- NiO: static permittivity (measured) 12
- SnTe (298 K): static permittivity (measured) 1200
- Mg2TiO4 (ceramic, at 1 MHz): static permittivity (measured) 14
- ZnO (hexagonal, along c): static permittivity (measured) 8.2
- Sr2Nb2O7 (at 1 kHz, along b, 298 K): static permittivity (measured) 46
- Ba3La2Ti2NbTaO15 (ceramic, microwave): static permittivity (measured) 46
- Ba4(La0.26Sm0.7Bi0.04)9.333Ti18O54 (ceramic, tungsten bronze type, microwave frequency): static permittivity (measured) 88
- Ba2NaNb5O15 (constant stress (free), along c, 296 K): static permittivity (measured) 51
- AlN (ceramic, real part, microwave absorber matrix): static permittivity (measured) 8.1
- La0.3Sr0.7Al0.65Ta0.35O3 (cubic, approximate): static permittivity (measured) 22
- Si3N4 (amorphous, film, deposited at 800 C, 75 nm thick): static permittivity (measured) 8
- HgSe (F-43m, zincblende, low frequency): static permittivity (measured) 26
- Pb(Mg0.24Nb0.48Ti0.28)O3 (perovskite, eps11, constant stress, [011]-poled polydomain, perpendicular to poling, along axis 1, 298 K): static permittivity (measured) 4240
- Pb0.82La0.18Ti0.955O3 (film, epitaxial on MgO (100), RF sputtered, target composition): static permittivity (measured) 700
- SiO2 (amorphous, quartz glass, transparent quartz glass): static permittivity (measured) 3.8
- Al2.1O3 (film, at 1 MHz, RF sputtered film deposited at 300 C): static permittivity (measured) 10